Measured properties

Fe0.938Au0.062 (extrapolated to 0 K) | measured | saturation moment per atom 2.1 μB
Sm3Fe5O12 (Ia-3d, garnet, 0 K) | measured | saturation moment per atom 0.23 μB
Pr2Fe14B (at 2 T, 4.2 K) | measured | saturation moment per atom 2.1 μB
MnSb (0 K) | measured | saturation moment per atom 1.8 μB